Values from experiment

CuCl (F-43m, sphalerite) by measurement -> elastic constant C44 15.35 GPa